Laboratory data

[experimental] GaAs (F-43m, zincblende, direct, optical absorption edge fit, 300 K): band gap = 1.4 eV